Measured properties

- FeCr (σ, tetragonal): unit cell (experimental) a = 8.79 Å, c = 4.56 Å
- NiSnZr (F-43m, powder, MgAgAs type): unit cell (experimental) a = 6.113 Å